The band gap is 2.14 eV for Ga2Sn2S5, 1.35 eV for ZnGa2Te4, 0.43 eV for Ca5Ga2Sb6 and 2.1 eV for KGaSnS4.